Experimental results

Measurements on UAl0.2Ni4.8 (F-43m, UNi5 type (AuBe5 type), cubic) yield a unit cell of a = 6.787 Å.

Measurements on MgF2 (P42/mnm, rutile) yield a unit cell of a = 4.66 Å.

Measurements on AlSbO4 (P42/mnm, C4 (rutile) type) yield a unit cell of a = 4.52 Å, c = 2.97 Å.

Measurements on Co3W9C4 (hP32) yield a unit cell of a = 7.826 Å, c = 7.826 Å.

Measurements on FeSe2 (marcasite type) yield a unit cell of a = 4.791 Å, c = 3.575 Å.

By experiment, one obtains for V3Co0.3Rh0.7 (Pm-3n, Cr3Si type) a unit cell of a = 4.756 Å.

By experiment, one obtains for LiTaO3 (R3c, melt Ta/Li ratio 1.000, 298 K) a unit cell of a = 5.154 Å, c = 13.784 Å.

Measurements on Ca2B6O11(H2O)5 (colemanite) yield a unit cell of a = 8.74 Å, b = 11.31 Å, c = 6.07 Å.

Measurements on TiAl (P4/mmm, L1_0) yield a unit cell of a = 4.001 Å, c = 4.071 Å.

Measurements on CeAl3(PO4)2(OH)6 (R-3m, powder, florencite) yield a unit cell of a = 6.96 Å, c = 16.33 Å.

Measurements on V (Im-3m, A2, 298 K) yield a unit cell of a = 3.024 Å.

By experiment, one obtains for LaFeO3 (powder, orthorhombic perovskite) a unit cell of c = 5.556 Å.

By experiment, one obtains for Na6NpO6 (hexagonal) a unit cell of a = 5.78 Å, c = 16 Å.

Measurements on PbFe12O19 (P63/mmc, magnetoplumbite (M-type), 298 K) yield a unit cell of a = 5.88 Å, c = 23.02 Å.

Measurements on FeCr2O4 (Fd-3m, powder, spinel) yield a unit cell of a = 8.364 Å.

By experiment, one obtains for TbOCl (P4/nmm, PbFCl type) a unit cell of a = 3.927 Å.

Measurements on SrSO4 (celestite) yield a unit cell of a = 8.36 Å, b = 5.36 Å, c = 6.84 Å.

Measurements on Ca9(Si6O18)(OH)6(H2O)8 (jennite, triclinic cell) yield a unit cell of a = 10.576 Å, b = 7.265 Å, c = 10.931 Å.

By experiment, one obtains for BaCa(CO3)2 (alstonite) a unit cell of a = 17.38 Å, c = 6.123 Å.

Measurements on YbP5O14 (type II) yield a unit cell of a = 12.84 Å, b = 12.72 Å, c = 12.37 Å.

By experiment, one obtains for La0.75Sr0.25Co0.98Mn0.02O3 (R-3c, ceramic, rhombohedral perovskite, nominal composition, oxygen content 3-delta not determined) a unit cell of a = 5.401 Å, c = 13.297 Å.

Measurements on K3NdSi6O15 yield a unit cell of a = 16.011 Å, b = 14.984 Å, c = 7.276 Å.

By experiment, one obtains for Tl8Pb4Sb21As19S68 (natural, triclinic) a unit cell of a = 16.32 Å, b = 42.64 Å, c = 8.54 Å.

Measurements on Nd3B3N6 (trigonal) yield a unit cell of c = 6.945 Å.

By experiment, one obtains for NaNbO3 a unit cell of a = 5.514 Å, b = 5.562 Å, c = 15.55 Å.

By experiment, one obtains for Na2Ga2GeS6 (orthorhombic) a unit cell of a = 12.405 Å.

By experiment, one obtains for PbAl3(PO4)2(OH)5(H2O) (plumbogummite) a unit cell of c = 16.784 Å.

Measurements on FePS (arsenopyrite type, 298 K) yield a unit cell of b = 5.534 Å.

Measurements on Li3N (P6/mmm, hexagonal) yield a unit cell of a = 3.652 Å, c = 3.866 Å.

Measurements on RhGe1.5S1.5 (rhombohedral, 298 K) yield a unit cell of a = 11.694 Å, c = 14.382 Å.

Measurements on TiGa (P4/mmm, L1_0 (AuCu type)) yield a unit cell of a = 3.967 Å.

By experiment, one obtains for Tc a unit cell of a = 2.741 Å, c = 4.399 Å.